Values from experiment

HgS (F-43m, metacinnabar, 298.15 K) | lab-measured | standard entropy 96.2 J/(mol K)
Au (Fm-3m, fcc, 298 K) | lab-measured | standard entropy 47.33 J/(mol K)
K2B6O10 | lab-measured | standard entropy 251 J/(mol K)
Ca3MgSi2O8 (P21/c, merwinite, 298.15 K) | lab-measured | standard entropy 253.1 J/(mol K)
GeI4 (cubic) | lab-measured | standard entropy 268 J/(mol K)
KNO2 (R-3m, rhombohedral, 298 K) | lab-measured | standard entropy 152 J/(mol K)
FeS (298 K) | lab-measured | standard entropy 60.29 J/(mol K)
Cr4C (cubic, 298 K) | lab-measured | standard entropy 106 J/(mol K)
Mo2S3 | lab-measured | standard entropy 115 J/(mol K)
NH4Br (cubic, 298 K) | lab-measured | standard entropy 111.3 J/(mol K)
In2S3 (298 K) | lab-measured | standard entropy 163.7 J/(mol K)
CaSiO3 (wollastonite, 298 K) | lab-measured | standard entropy 81.03 J/(mol K)